compound	quadrupole splitting (lab-measured) [mm/s]
FeSO4 (for Fe, 298 K)	2.7